| formula | exciton binding energy [meV], measured |
|---|---|
| GaAs (Mott-Wannier exciton) | 4.2 |
| TlCl (Pm-3m, CsCl structure, indirect X6+ x R6- exciton, 1s, 4.2 K) | 23 |